composition, source, formation enthalpy [kcal/mol]
Mo2S3 (298 K), experimental, -102
KOH, experimental, -105
NbC (298 K), experimental, -33
TbH2 (from dissociation pressures), experimental, -51
AgNO2 (298 K), experimental, -12
CoF2 (298 K), experimental, -158
"SO3 (asbestos-like, unstable)", experimental, -105
RbI(NH3)6, experimental, -192
"Na2O (Fm-3m, anti-fluorite, 298 K)", experimental, -99
"MnSiO3 (rhodonite, 298 K)", experimental, -316
Ca3(AsO4)2 (298 K), experimental, -796
BaO2, experimental, -139
NH4I, experimental, -50
"Mg2SiO4 (Fd-3m, spinel, 298 K)", experimental, -512
Tl(OH)3 (298 K), experimental, -123
RhF3 (298 K), experimental, -144